- K0.70Sn2.70Bi11.30Se20 (monoclinic, calculated from X-ray cell): density (measured) 7.013 g/cm³
- Ca2SiO4 (P21/c, larnite (β), X-ray density): density (measured) 3.33 g/cm³
- MgAl2O4 (Fd-3m, spinel, natural spinel, 723 K): density (measured) 3.54 g/cm³
- Na4Cd2Si3O10 (C2/c): density (measured) 3.71 g/cm³
- Mg0.75Fe0.36Al1.90O4 (Fd-3m, pleonaste, spinel, 298 K): density (measured) 3.826 g/cm³
- Mg2SiO4 (olivine): density (measured) 3.22 g/cm³
- Pb2Ag3Sb3S8 (P21/c, diaphorite, directly measured, natural mineral): density (measured) 6.04 g/cm³
- S (orthorhombic (yellow), 293 K): density (measured) 2.07 g/cm³